Experimental results

- AgCl (Fm-3m, rock salt, Hill average of single-crystal elastic constants, 295 K): shear modulus (measured) 7.94 GPa
- SiO2 (amorphous, 293 K): shear modulus (measured) 31.3 GPa
- Pb: shear modulus (measured) 5.59 GPa
- CaF2 (Fm-3m, fluorite, torsion about the axis, along [100]): shear modulus (measured) 33.8 GPa
- MgO (along [110]): shear modulus (measured) 122 GPa
- Ni (approximate, sample dependent): shear modulus (measured) 73 GPa
- W (approximate value): shear modulus (measured) 161 GPa
- TiO2 (ceramic, pore-free): shear modulus (measured) 111.5 GPa
- Ba3(B3O6)2 (R3, β): shear modulus (measured) 11 GPa
- Cu (polycrystal, 293 K): shear modulus (measured) 48.34 GPa
- TiO2 (P42/mnm, rutile, isotropic average): shear modulus (measured) 115 GPa
- GeS2 (amorphous): shear modulus (measured) 8.9 GPa